Values from experiment

In the laboratory, Rh2O3 (R-3c, Rh2O3-I, corundum, indirect, weak transition near 830 nm, reflectance) shows an optical gap of 1.22 eV.

According to lab measurements, NaNbO3 (powder, UV-vis absorption edge extrapolation) has an optical gap of 3.15 eV.

In the laboratory, SnS2 (indirect, optical absorption, 300 K) shows an optical gap of 2.31 eV.

According to lab measurements, Sb2Te3 (p-type, optical transmission and reflection) has an optical gap of 0.28 eV.

According to lab measurements, TiO2 (P42/mnm, rutile, labelled direct, in the basal plane) has an optical gap of 3.04 eV.

In the laboratory, ZnS (film, 3% Co-doped, SILAR-grown) shows an optical gap of 3.9 eV.

In the laboratory, Ge2Sb2Te5 (amorphous, optical absorption) shows an optical gap of 0.7 eV.

In the laboratory, H2 (solid, electronic excitation threshold at zero pressure) shows an optical gap of 10.9 eV.